Measured properties

In the laboratory, AgMg (β, for Mg, 823 to 1074 K) shows an activation energy of diffusion of 48 kcal/mol.
In the laboratory, U (polycrystal, γ, for Au, 1058 to 1280 K) shows an activation energy of diffusion of 30 kcal/mol.
According to lab measurements, Pd0.6Ag0.4 (foil not annealed, for H) has an activation energy of diffusion of 6.7 kcal/mol.
In the laboratory, Fe0.981Ni0.019 (14C tracer, for C, 773 to 1073 K) shows an activation energy of diffusion of 27 kcal/mol.
According to lab measurements, Mg (P63/mmc, hcp, for Mg, along c) has an activation energy of diffusion of 32 kcal/mol.
According to lab measurements, Fe (polycrystal, γ, for S, 1173 to 1523 K) has an activation energy of diffusion of 53 kcal/mol.
According to lab measurements, Fe0.952Ge0.048 (polycrystal, for Fe, 1173 to 1473 K) has an activation energy of diffusion of 58 kcal/mol.
According to lab measurements, Pt (alloy initially 14.9 at% Ni, for Ni, 1316 to 1674 K) has an activation energy of diffusion of 43 kcal/mol.
In the laboratory, Au0.83Ag0.17 (110Ag tracer, for Ag, 923 to 1283 K) shows an activation energy of diffusion of 41 kcal/mol.
In the laboratory, Fe2SiO4 (Fe-Mg interdiffusion, for Mg, along c, 1173 to 1373 K) shows an activation energy of diffusion of 50 kcal/mol.
According to lab measurements, Fe0.96Si0.04 (α, chemical interdiffusion, for Si, 1073 to 1673 K) has an activation energy of diffusion of 60 kcal/mol.
According to lab measurements, Ni (Fm-3m, fcc, 1.7-4.0 at.% Mn, for Mn, 1373 to 1523 K) has an activation energy of diffusion of 67 kcal/mol.
In the laboratory, Al (for Al, 673 to 883 K) shows an activation energy of diffusion of 34 kcal/mol.
According to lab measurements, Cu (infinite dilution, for As) has an activation energy of diffusion of 42 kcal/mol.
In the laboratory, U (Im-3m, γ, for Cr) shows an activation energy of diffusion of 24 kcal/mol.
According to lab measurements, U (polycrystal, gamma, for Au, 1058 to 1280 K) has an activation energy of diffusion of 30 kcal/mol.